Experimental results

- Pd3Pb2Se2 (hexagonal setting): unit cell (experimental) a = 5.88 Å, c = 14.6 Å
- NaUF4 (P-62m, hexagonal): unit cell (experimental) a = 6.17 Å, c = 3.77 Å